Measurements on TaGe2 (P6222, CrSi2 type) yield a Seebeck coefficient of 11 μV/K.
By experiment, one obtains for CuAlO2 (film, 2.7e+19 carriers per cm³, delafossite, p-type, c-axis oriented film, 298 K) a Seebeck coefficient of 210 μV/K.
Measurements on TiSe2 (P-3m1, 1e+20 carriers per cm³, C6, p-type semimetal, in the basal plane, 298 K) yield a Seebeck coefficient of 20 μV/K.
Measurements on Bi2Se3 (2.1e+19 carriers per cm³, n-type, in the basal plane, 300 K) yield a Seebeck coefficient of -59 μV/K.
By experiment, one obtains for Re (300 K) a Seebeck coefficient of -5.9 μV/K.
Measurements on Na (273 K) yield a Seebeck coefficient of -5.8 μV/K.
Measurements on Ni3Al (Pm-3m, L1_2, smoothed values, 300 K) yield a Seebeck coefficient of 5.4 μV/K.
Measurements on Re (1000 K) yield a Seebeck coefficient of -1.9 μV/K.
Measurements on Na0.01Sn0.99Se (polycrystal, 1e+19 carriers per cm³, p-type, perpendicular to pressing direction, 823 K) yield a Seebeck coefficient of 311.1 μV/K.
Measurements on Cr (150 K) yield a Seebeck coefficient of 7 μV/K.
By experiment, one obtains for Mg2Sn0.749Ge0.176Si0.06Sb0.015 (polycrystal, 1.9e+20 carriers per cm³, n-type, Sb-doped, hot-pressed) a Seebeck coefficient of -145 μV/K.
By experiment, one obtains for Pt (older Pb reference scale, 100 K) a Seebeck coefficient of 4.29 μV/K.